Measured properties

compound & method & Curie temperature [K] \\
\hline
MnCr2O4 (Fd-3m, spinel, bulk sample) & experiment & 45 \\
Co5(OH)8(H2O)2(NO3)2 (broad transition, possible minor magnetic impurity phase) & experiment & 30 \\
Ni & experiment & 627 \\
GdRuSi (P4/nmm, CeFeSi type) & experiment & 85 \\
GdRh2 & experiment & 72 \\
Dy (P63/mmc, hcp, ferromagnetic to helimagnetic) & experiment & 90 \\
Fe2P (hexagonal) & experiment & 210 \\
Nd0.85Sr0.15MnO3 & experiment & 120 \\
YMnSi (P4/nmm, PbFCl type, sample synthesized at 1300 C and 1.0 GPa) & experiment & 282 \\
Fe2C (ε) & experiment & 653 \\
MnCr2S4 (Fd-3m, spinel) & experiment & 77 \\
MnCoGe (P63/mmc, Ni2In type, austenite) & experiment & 275 \\
FeOOH (feroxyhyte (δ')) & experiment & 440 \\
NiMnSb & experiment & 720 \\
La0.75Ca0.2MnO3 (La-deficient) & experiment & 260 \\
Mn2Ga (bulk) & experiment & 690 \\